Ru (1000 K) by measurement -> Seebeck coefficient -4.2 μV/K